Band gap
- Li₄GeS₄: 4.13 eV
- LiZnAs: 1.51 eV